In the laboratory, Al2O3 (ceramic, commercial sintered alumina, 99.5 wt% Al2O3, 293 to 1073 K) shows a linear thermal expansion coefficient of 7.7 10⁻⁶/K.

In the laboratory, Mg (along c, 200 K) shows a linear thermal expansion coefficient of 23.8 10⁻⁶/K.

In the laboratory, W2C (β, 298 to 1073 K) shows a linear thermal expansion coefficient of 6 10⁻⁶/K.

In the laboratory, CsAlSi2O6 (pollucite) shows a linear thermal expansion coefficient of 1.5 10⁻⁶/K.